Values from experiment

Experiments find that SO3 (298 K) has a formation enthalpy of -454 kJ/mol.

Experiment gives NbC0.913 (298 K) a formation enthalpy of -129.9 kJ/mol.

Experiment gives Te3Cl2 (298 K) a formation enthalpy of -154 kJ/mol.

Experiment gives ZrSi a formation enthalpy of -148 kJ/mol.

Experiment gives TiAl (from fcc Al and alpha-Ti) a formation enthalpy of -73 kJ/mol.

Experiment gives Hg2Na5 a formation enthalpy of -93.8 kJ/mol.

Experiments find that FeS (α, 298 K) has a formation enthalpy of -101.67 kJ/mol.

Experiment gives FeS2 (298 K) a formation enthalpy of -172 kJ/mol.

Experiments find that NiS2 (cubic, 298.15 K) has a formation enthalpy of -131.38 kJ/mol.

Experiment gives RbHS (298 K) a formation enthalpy of -268.2 kJ/mol.

Experiment gives Al2O3 (298 K) a formation enthalpy of -1676.5 kJ/mol.

Experiment gives SeO2 a formation enthalpy of -224 kJ/mol.

Experiment gives CaCO3 (298 K) a formation enthalpy of -1211.8 kJ/mol.

Experiments find that Ta2O5 (orthorhombic) has a formation enthalpy of -2048 kJ/mol.

Experiments find that Fe3O4 has a formation enthalpy of -1122.1 kJ/mol.

Experiment gives P (red, relative to white phosphorus, 298.15 K) a formation enthalpy of -18.4 kJ/mol.